Values from experiment

As measured, PrBa2(Cu0.99Fe0.01)3O6.9 (tetragonal, Cu(2) site, Fe probe) is found to have a Néel temperature of 325 K. As measured, CePdSn is found to have a Néel temperature of 7.5 K. As measured, Nd0.6Y0.4MnO3 (polycrystal) is found to have a Néel temperature of 54 K. As measured, FeNbO4 (P2/c, monoclinic) is found to have a Néel temperature of 36.81 K. Er3Al5O12 (Ia-3d, garnet, approximate) was studied experimentally, and its Néel temperature equals 0.8 K. CrCs2Cl5(H2O)4 was studied experimentally, and its Néel temperature equals 0.185 K. DyCu2Si2 (I4/mmm, ThCr2Si2 type) was studied experimentally, and its Néel temperature equals 11.8 K. As measured, RbNiBr3 (TN1, upper of two successive magnetic transitions) is found to have a Néel temperature of 23.5 K. As measured, Er1.2Mo6Se8 (lambda anomaly in superconducting state, order probably antiferromagnetic) is found to have a Néel temperature of 1.07 K. GdCo2B2 (polycrystal, approximate, low field up to 0.2 T) was studied experimentally, and its Néel temperature equals 15 K. As measured, Mn (I-43m, α, approximate) is found to have a Néel temperature of 100 K. As measured, CaV2O4 (Pnma, CaFe2O4 type, sample dependent, probably from Ca deficiency) is found to have a Néel temperature of 78 K. Na2NiFeF7 was studied experimentally, and its Néel temperature equals 90 K. Gd0.5Er0.5CrO3 (approximate, at 100 Oe) was studied experimentally, and its Néel temperature equals 144 K. NiCl2(H2O)6 (approximate) was studied experimentally, and its Néel temperature equals 5.347 K. Fe2SiO4 (olivine) was studied experimentally, and its Néel temperature equals 65 K. As measured, Zn3Mn (α) is found to have a Néel temperature of 150 K. As measured, Eu (bcc, first-order transition, spiral spin structure) is found to have a Néel temperature of 91 K. Mn3Ge (P63/mmc, D0_19, composition Mn3.4Ge) was studied experimentally, and its Néel temperature equals 395 K. CoRh2O4 (Fd-3m, spinel) was studied experimentally, and its Néel temperature equals 27 K. As measured, Mn0.97Li0.03Se is found to have a Néel temperature of 90 K. ZnFe2O4 (Fd-3m, normal spinel) was studied experimentally, and its Néel temperature equals 10 K. CoO (Fm-3m, NaCl type, from 111Cd probe) was studied experimentally, and its Néel temperature equals 291.2 K. Ca2Fe0.5Ga1.5O5 was studied experimentally, and its Néel temperature equals 28 K.